## NaBr
Experimental results
cohesive energy: 138.7 kcal/mol

## Ba (heat of sublimation)
Experimental results
cohesive energy: 42.5 kcal/mol

## Bi (heat of sublimation, 298 K)
Experimental results
cohesive energy: 49.7 kcal/mol

## Al (enthalpy of atomisation at 298.15 K, 298.15 K)
Experimental results
cohesive energy: 77.5 kcal/mol

## Ru (atomization enthalpy at 298 K, 298 K)
Experimental results
cohesive energy: 155.5 kcal/mol

## Pb (heat of sublimation)
Experimental results
cohesive energy: 47.5 kcal/mol

## Fe (Im-3m, bcc, heat of sublimation)
Experimental results
cohesive energy: 99.5 kcal/mol

## Na (enthalpy of atomization from standard state, 298 K)
Experimental results
cohesive energy: 25.98 kcal/mol